Reported measurements

SrS (cubic, 298 K) | lab-measured | standard entropy 68 J/(mol K)
K2SO4 (Pnma, arcanite, orthorhombic, 298 K) | lab-measured | standard entropy 176 J/(mol K)
UO2 (Fm-3m, uraninite, 298 K) | lab-measured | standard entropy 78 J/(mol K)
Al (Fm-3m, fcc, 298 K) | lab-measured | standard entropy 28 J/(mol K)